The energy gap in CdEr2S4 amounts to approximately 1.8 eV.

Mercury gallium sulfide (HgGa2S4) is a semiconductor with an energy gap of approximately 2.84 eV.

Sr2ZnSn2OS6 is known to have an energy gap of 3.52 eV.

$E_g$(lithium indium sulfide (LiInS2)) = 3.57 eV.

DyMo6S8 is a metal, with no energy gap.

How wide is the energy gap in CrPS4 (C2)? It's 2.0 eV.